{"formula": "Rb (Fm-3m, fcc, to Rb III (unidentified structure), 298 K)", "source": "lab-measured", "transition pressure [GPa]": 14}